Reported measurements

- Mg3Al2Si3O12 (Ia-3d, garnet, synthetic, helium pressure medium, 300 K): pressure derivative of the bulk modulus (measured) 4.4
- MnO (AF rB1 (rhombohedrally distorted B1)): pressure derivative of the bulk modulus (measured) 4.8
- CaO (Fm-3m, rock salt, adiabatic modulus, isothermal pressure derivative, 298 K): pressure derivative of the bulk modulus (measured) 4.83
- CaSiO3 (Pm-3m, cubic perovskite, third-order Birch-Murnaghan fit to 134 GPa, 298 K): pressure derivative of the bulk modulus (measured) 4.3
- Ca3Cr2Si3O12 (Ia-3d, powder, uvarovite, isothermal): pressure derivative of the bulk modulus (measured) 4.7
- GaSb (298 K): pressure derivative of the bulk modulus (measured) 4.747
- MgSiO3 (Pbca, orthoenstatite, isothermal): pressure derivative of the bulk modulus (measured) 10.2
- GeO2 (quartz structure, isothermal): pressure derivative of the bulk modulus (measured) 2.2
- Fe (P63/mmc, hcp, equation-of-state fit extrapolated to zero pressure): pressure derivative of the bulk modulus (measured) 4.52
- Mo (isothermal, Birch-Murnaghan fit to shock-derived isotherm with bulk modulus fixed at ultrasonic value, 293 K): pressure derivative of the bulk modulus (measured) 3.9
- Si (P63/mmc, hcp, high-pressure phase, extrapolated to zero pressure): pressure derivative of the bulk modulus (measured) 3.91
- MgAl2O4 (adiabatic bulk modulus, 298 K): pressure derivative of the bulk modulus (measured) 4.3
- Ti2SC (P63/mmc, powder, 298 K): pressure derivative of the bulk modulus (measured) 4
- NH4ClO4 (solid, isothermal, FC-75 or NaCl medium, 298 K): pressure derivative of the bulk modulus (measured) 11
- NaCl (mean over temperature range, from equation-of-state fit to compression, ultrasonic and shock data, 298 to 773 K): pressure derivative of the bulk modulus (measured) 5.5
- RbI (298 K): pressure derivative of the bulk modulus (measured) 5.3